Experiments find that Ca3(PO4)2 (298 K) has a formation enthalpy of -4120 kJ/mol.
Experiment gives Hg2Cl2 (298 K) a formation enthalpy of -265 kJ/mol.
Experiments find that V2O3 (trigonal) has a formation enthalpy of -1220 kJ/mol.
Experiment gives Pb2V2O7 (298 K) a formation enthalpy of -2130 kJ/mol.
Experiment gives BiOCl (298 K) a formation enthalpy of -371 kJ/mol.
Experiments find that Na2Te has a formation enthalpy of -343 kJ/mol.
Experiment gives ZnS (more stable of two crystalline forms, 298 K) a formation enthalpy of -206 kJ/mol.
Experiments find that TiO2 (P42/mnm, rutile, 298 K) has a formation enthalpy of -946 kJ/mol.
Experiment gives Ca9.88(PO4)5.73(CO3)0.27F2.03 (apatite, 298.15 K) a formation enthalpy of -13500 kJ/mol.
Experiment gives NbC (298.15 K) a formation enthalpy of -141 kJ/mol.
Experiments find that MoCl3 (298 K) has a formation enthalpy of -387 kJ/mol.
Experiments find that Ni0.64Al0.36(CO3)0.18(OH)2(H2O)0.46 (layered double hydroxide) has a formation enthalpy of -987 kJ/mol.
Experiment gives Ti2O3 (298 K) a formation enthalpy of -1520 kJ/mol.
Experiment gives KCNO a formation enthalpy of -412 kJ/mol.
Experiment gives MgH2 (298 K) a formation enthalpy of -74 kJ/mol.
Experiment gives Hg2I2 (yellow) a formation enthalpy of -121 kJ/mol.
Experiments find that ZnTe has a formation enthalpy of -109 kJ/mol.
Experiments find that Ca2SiO4 (γ (calcium olivine), 298 K) has a formation enthalpy of -2320 kJ/mol.
Experiment gives ICl a formation enthalpy of -34 kJ/mol.
Experiments find that NaFeO2 (orthorhombic, 298 K) has a formation enthalpy of -698 kJ/mol.
Experiment gives PI3 (298 K) a formation enthalpy of -46 kJ/mol.
Experiments find that BaCO3 (witherite, 298 K) has a formation enthalpy of -1210 kJ/mol.
Experiment gives PbCl2 (Pnma, C23, 298.15 K) a formation enthalpy of -359 kJ/mol.
Experiments find that Sc6WO12 has a formation enthalpy of -6580 kJ/mol.
Experiment gives Al2O3 (rhombohedral, 298 K) a formation enthalpy of -1680 kJ/mol.
Experiment gives CaO (Fm-3m, NaCl type) a formation enthalpy of -636 kJ/mol.
Experiments find that CaAl2Si2O8 (298 K) has a formation enthalpy of -4230 kJ/mol.
Experiments find that Ce2S3 (298 K) has a formation enthalpy of -1160 kJ/mol.
Experiment gives Ca2MgSi2O7 (akermanite, 298 K) a formation enthalpy of -3880 kJ/mol.
Experiment gives TiB2 (P6/mmm, AlB2 type, 298 K) a formation enthalpy of -324 kJ/mol.
Experiment gives CoSe2 (selected mean of calorimetric and electrochemical cell values, 298.15 K) a formation enthalpy of -106 kJ/mol.
Experiments find that Zn5(OH)6(CO3)2 (hydrozincite, 298 K) has a formation enthalpy of -3470 kJ/mol.